Laboratory data

Task: give the experimental result for Cu2O (direct, approximate).
Answer: band gap 2.2 eV

Q: What band gap has been measured for MgO (bulk value, approximate)?
A: 7.8 eV.

Q: What band gap has been measured for CrSi2 (P6222, C40 hexagonal, indirect)?
A: 0.3 eV.

Q: What band gap has been measured for C (diamond, 300 K)?
A: 5.6 eV.